{"formula": "KBr (Fm-3m, B1)", "source": "experimental", "heat of fusion [kJ/mol]": 25.52}